Experimental results

compound	core-level binding energy (measured) [eV]
SiC (P63mc, (0001) face, 4H, 2p, substrate under graphene, annealed at 500 C, for Si)	101.55
YBa2Cu3O7 (orthorhombic, 4d5/2, for Ba, 300 K)	87
TiN (2p3/2, for Ti)	455
Cu (2p3/2, for Cu)	933
Nb (3s, for Nb)	466.6
Tm (4p3/2, for Tm)	337
Zn0.45Cr0.05Te0.5 (F-43m, film, zincblende, 3d5/2, film with minor Cr-related phases, for Te, 298 K)	572.9
In (3d5/2, for In)	444
KBr (powder, 2p3/2, relative to vacuum, charging-corrected with C 1s = 290.0 eV, for K)	298.3
Ni(OH)2 (Ni 2p3/2, for Ni)	855.6
SiN0.8 (amorphous, film, Si 2p, relative to valence band maximum, not Fermi level, for Si)	100.4
Cd (3p1/2, for Cd)	652.6
Cu2ZnSnS4 (film, 2p1/2, SILAR film, for S)	162.7
CsBr (3p3/2, for Cs)	997.4
Au (4f7/2, substrate under thin organic film, for Au)	83.83
K2PtCl6 (3s, charging-corrected, relative to vacuum, for K)	38.3